Laboratory data

Experiments find that SmBaCo2O5 (ceramic, in air, oxygen content 5+delta, 373 to 573 K) has a linear thermal expansion coefficient of 18.8 10⁻⁶/K.
Experiment gives Ti (200 K) a linear thermal expansion coefficient of 7 10⁻⁶/K.
Experiments find that ZrO2 (P21/c, baddeleyite, mean linear coefficient, alpha_1000) has a linear thermal expansion coefficient of 8.2 10⁻⁶/K.
Experiment gives GaPO4 (low cristobalite, orthorhombic, mean below transition to cubic phase, along c) a linear thermal expansion coefficient of 23.2 10⁻⁶/K.
Experiments find that Pb (fcc) has a linear thermal expansion coefficient of 28 10⁻⁶/K.
Experiment gives La0.2Y0.8B6 (approximate, read from figure, 300 to 1200 K) a linear thermal expansion coefficient of 6.6 10⁻⁶/K.
Experiments find that Co (P63/mmc, hcp) has a linear thermal expansion coefficient of 12.6 10⁻⁶/K.
Experiment gives CaMg0.7Al0.6Si1.7O6 (clinopyroxene, mean from room temperature, along c) a linear thermal expansion coefficient of 7.6 10⁻⁶/K.
Experiments find that Be3Al2Si6O18 (beryl, in the basal plane, 298 K) has a linear thermal expansion coefficient of 1.1 10⁻⁶/K.
Experiment gives SiC (ceramic, pressureless sintered, 273 to 1773 K) a linear thermal expansion coefficient of 4.9 10⁻⁶/K.
Experiments find that ThO2 (ceramic, not stated whether mean up to T, 1773 K) has a linear thermal expansion coefficient of 9.8 10⁻⁶/K.
Experiments find that Mg (hcp) has a linear thermal expansion coefficient of 27.09 10⁻⁶/K.